compound	Seebeck coefficient (experimental) [μV/K]
Nb0.962Zr0.038 (polycrystal, high-purity wire, annealed at 1000 C, 80 K)	1.7
Ni (273 K)	-16.5
LaB6 (ceramic, sintered, 298 K)	-2.9
Bi2Te3 (film, 5e+19 carriers per cm³, n-type, compact PLD film, 298 K)	-172.8
Sb2Te3 (film, 7.7e+19 carriers per cm³, p-type, sputtered, annealed at 350 C, Te precipitates on surface)	127.5
NiCo2S4 (Fd-3m, spinel, 298 K)	-18
ThN (high-density zone-melted, interpolated between measurements, 300 K)	0.4
Bi2Sr2CaCu2O8 (Bi2212, maximum above Tc; oxygen content not measured, near 8, in the basal plane, 110 to 115 K)	6.5
Rh (1000 K)	-1.5
Tl2Ba2CaCu2O8 (approximate value, along c, 298 K)	30
Ni0.9Fe0.1 (electrodeposited interconnected nanowire network, 298 K)	-34.4
Co2TiAl (300 K)	-55